YbNiSn is a metal (Eg = 0 eV). Eg(Na2ZnSn2S6) = 2.71 eV. Sn (white) is a metal, with no band gap. Cs2SnCl6 is characterized by a band gap of 3.9 eV.